Reported measurements

Measurements on Si (split interstitial, singly negative, for Si) yield an interstitial migration energy of 1.5 eV. Measurements on H2O (P63/mmc, ice Ih, molecular self-interstitial, from dislocation loop kinetics, for H2O) yield an interstitial migration energy of 0.16 eV. Measurements on CdF2 (for F) yield an interstitial migration energy of 0.335 eV. Measurements on Si (interstitial 3d impurity, migration enthalpy from diffusion, for Mn) yield an interstitial migration energy of 0.7 eV. Measurements on Si (for Si) yield an interstitial migration energy of 0.4 eV. Measurements on Si (self-interstitial, from unified metal diffusion and crystal growth defect data, for Si) yield an interstitial migration energy of 0.3 eV. By experiment, one obtains for Si (motion in <111> and <100> directions, neutron-irradiated, containing B and O, for Si) an interstitial migration energy of 0.29 eV.